Laboratory data

Experiments find that Fe (473 K) has a thermal conductivity of 61.5 W/(m K).
Experiments find that C (graphite, thermal pyrolytic graphite, along c) has a thermal conductivity of 10 W/(m K).
Experiment gives SnS (Pnma, lattice part, Li-doped p-type, along b, 298 K) a thermal conductivity of 3 W/(m K).
Experiments find that C (Fd-3m, diamond, 194 K) has a thermal conductivity of 3600 W/(m K).
Experiment gives Si3N4 (amorphous, film, passivation layer, printed as SiN) a thermal conductivity of 1.6 W/(m K).
Experiment gives W (83 K) a thermal conductivity of 217.48 W/(m K).
Experiments find that H2O (ice, 273 K) has a thermal conductivity of 2.21 W/(m K).
Experiments find that Ti2AlC (ceramic, 298 K) has a thermal conductivity of 40 W/(m K).
Experiments find that Lu (along c, 273 K) has a thermal conductivity of 23 W/(m K).
Experiments find that Ga (along c, 300 K) has a thermal conductivity of 15.9 W/(m K).
Experiments find that MgAl2O4 (Fd-3m, ceramic, spinel, 373 K) has a thermal conductivity of 16.4 W/(m K).
Experiment gives Pb (250 K) a thermal conductivity of 36 W/(m K).